composition	unit cell (experimental)
Pt (Fm-3m, fcc, 298 K)	a = 3.93 Å
Ca9.18B6C0.36N11.64 (cubic)	a = 7.34 Å